Laboratory data

[experimental] Mn7SiO12 (braunite, 298.15 K): standard entropy = 416 J/(mol K)
[experimental] Na0.74K0.26AlSi2.20O6.40(H2O)2.39 (merlinoite, 298.15 K): standard entropy = 359 J/(mol K)
[experimental] BeSO4(H2O)4 (tetragonal): standard entropy = 233 J/(mol K)
[experimental] Cu2Se (tetragonal, 298 K): standard entropy = 130 J/(mol K)
[experimental] BaO: standard entropy = 70 J/(mol K)
[experimental] CoSi (cubic, 298 K): standard entropy = 43 J/(mol K)
[experimental] Ag2S (orthorhombic): standard entropy = 144 J/(mol K)
[experimental] Fe2SiO4 (Pnma, fayalite, assessed for consistency with phase equilibria, 298 K): standard entropy = 151 J/(mol K)
[experimental] GaI3 (orthorhombic, 298 K): standard entropy = 204 J/(mol K)
[experimental] Er (hexagonal): standard entropy = 73 J/(mol K)
[experimental] MnSO4(H2O)1 (monoclinic, 298 K): standard entropy = 156 J/(mol K)
[experimental] As2O3 (monoclinic (claudetite), 298 K): standard entropy = 117 J/(mol K)
[experimental] CaTiSiO5 (titanite, 298 K): standard entropy = 126 J/(mol K)
[experimental] VCl2 (298 K): standard entropy = 97 J/(mol K)
[experimental] CaSO4(H2O)0.5 (hemihydrate, 298 K): standard entropy = 134 J/(mol K)
[experimental] UO2SO4(H2O)3 (298 K): standard entropy = 268 J/(mol K)